Reported measurements

## Er (298.15 K)
Lab-measured results
heat capacity: 28.06 J/(mol K)

## Bi (298 K)
Lab-measured results
heat capacity: 25.92 J/(mol K)

## Na (bcc, 298 K)
Lab-measured results
heat capacity: 28.4 J/(mol K)

## S (Fddd, α (orthorhombic S8), 298 K)
Lab-measured results
heat capacity: 22.64 J/(mol K)

## NaReO4 (298 K)
Lab-measured results
heat capacity: 133.89 J/(mol K)

## BeO (ceramic, BeO > 99%)
Lab-measured results
heat capacity: 25 J/(mol K)

## NiO (bunsenite, 298 K)
Lab-measured results
heat capacity: 44.49 J/(mol K)

## Dy (298.15 K)
Lab-measured results
heat capacity: 28.17 J/(mol K)

## MgAl2O4 (Fd-3m, spinel)
Lab-measured results
heat capacity: 113 J/(mol K)

## Sm (298 K)
Lab-measured results
heat capacity: 29.58 J/(mol K)

## Na2UO4 (298 K)
Lab-measured results
heat capacity: 147 J/(mol K)

## Y (298 K)
Lab-measured results
heat capacity: 26.41 J/(mol K)

## MgO (cubic)
Lab-measured results
heat capacity: 35.2 J/(mol K)

## Fe3Al2Si3O12 (almandine (garnet))
Lab-measured results
heat capacity: 356 J/(mol K)

## Cu2O (Pn-3m, cuprite, 298 K)
Lab-measured results
heat capacity: 62.54 J/(mol K)

## WO3 (300 K)
Lab-measured results
heat capacity: 73.32 J/(mol K)

## SiO2 (low tridymite, 298 K)
Lab-measured results
heat capacity: 44.7 J/(mol K)

## Mn (mean over the range, 293 to 373 K)
Lab-measured results
heat capacity: 24.6 J/(mol K)

## BaF2 (Fm-3m, fluorite, 298 K)
Lab-measured results
heat capacity: 71.21 J/(mol K)

## KI (Fm-3m, B1, 298 K)
Lab-measured results
heat capacity: 52.78 J/(mol K)

## Co(OH)2 (298 K)
Lab-measured results
heat capacity: 97.1 J/(mol K)

## Bi (listed as c_v, 293 K)
Lab-measured results
heat capacity: 25.9 J/(mol K)

## Nb
Lab-measured results
heat capacity: 24.81 J/(mol K)

## Cu0.902Zn0.098 (α (fcc), 90-10 brass by weight, 298 K)
Lab-measured results
heat capacity: 24.2 J/(mol K)

## As (rhombohedral, 293 K)
Lab-measured results
heat capacity: 25.8 J/(mol K)

## WC (298 K)
Lab-measured results
heat capacity: 36.1 J/(mol K)

## PbBr2 (298.15 K)
Lab-measured results
heat capacity: 79.6 J/(mol K)

## BeO (300 K)
Lab-measured results
heat capacity: 25.76 J/(mol K)

## Pu (mean over 0-100 C, 273 to 373 K)
Lab-measured results
heat capacity: 34.2 J/(mol K)

## W (mean over 0-100 C, 273 to 373 K)
Lab-measured results
heat capacity: 24.6 J/(mol K)

## Nb (298 K)
Lab-measured results
heat capacity: 24.7 J/(mol K)

## Ca2V2O7 (298 K)
Lab-measured results
heat capacity: 213.9 J/(mol K)